Measured properties

[measured] GeSe4 (amorphous): Knoop hardness = 147 kgf/mm²
[measured] CrB2: Knoop hardness = 2250 kgf/mm²
[measured] KBr (along [100]): Knoop hardness = 7 kgf/mm²
[measured] Re (hcp, annealed rod): Knoop hardness = 270 kgf/mm²
[measured] NaCl: Knoop hardness = 18 kgf/mm²
[measured] MgO (ceramic, approximate, 298 K): Knoop hardness = 370 kgf/mm²
[measured] NaCl (200 g load): Knoop hardness = 15 kgf/mm²
[measured] SiO2 (amorphous, fused silica): Knoop hardness = 470 kgf/mm²
[measured] B4C (load 0.1 kgf): Knoop hardness = 2940 kgf/mm²
[measured] SiO2 (amorphous, fused quartz): Knoop hardness = 470 kgf/mm²
[measured] Al23O27N5 (ceramic, spinel): Knoop hardness = 1950 kgf/mm²
[measured] B4C (100 g load): Knoop hardness = 3060 kgf/mm²